| composition | core-level binding energy [eV], experimental |
|---|---|
| K2PtCl4 (4f7/2, for Pt) | 73.4 |
| LiMn2O4 (Fd-3m, powder, cubic spinel, Mn 2p3/2, Mn4+ component from peak fitting, for Mn) | 642.66 |
| PdO (O 1s, referenced to adventitious C 1s at 284.6 eV, for O) | 530.1 |
| ZnSe (2p3/2, for Zn) | 1022.4 |
| Ti3AlC2 (Al 2p, for Al) | 71.9 |
| Sb2O4 (powder, α, Sb 3d3/2, for Sb) | 539.9 |
| Zn(OH)2 (1s, for O) | 531.6 |
| SiO2 (quartz, Si 2p3/2, for Si) | 103.7 |
| Lu(IO3)3 (4d5/2, for Lu) | 199.8 |
| (NH4)3InF6 (3d5/2, for In) | 445.6 |
| Th (4d3/2, for Th) | 714 |
| CdS (powder, hexagonal, 3d3/2, for Cd) | 411.5 |